Reported measurements

| formula | unit cell, lab-measured |
|---|---|
| BaPb0.75Bi0.25O3 (I4/mcm, tetragonal perovskite, 300 K) | a = 6.062 Å, c = 8.609 Å |
| N2O5 (P63/mmc, 293 K) | a = 5.45 Å, c = 6.66 Å |